Experimental results

compound, source, heat of adsorption [kJ/mol]
"Ni ((111) face, dissociative, initial, for H2)", experimental, 95
"W (polycrystal, zero coverage limit, for CO, 298 K)", experimental, 420
"Pd ((210) face, low coverage, for CO)", experimental, 148
"Pt ((100) face, for N2)", experimental, 37.8
"W (dissociative, for O2)", experimental, 770
"Ti (film, initial heat, for O2, 300 K)", experimental, 991
"Cu (polycrystal, low coverage, for H2, 298 K)", experimental, 34
"Ni ((100) face, initial heat, zero-coverage limit, for H2)", experimental, 96.2
"SiO2 (second-law, tracer amounts, for NbCl5)", experimental, 65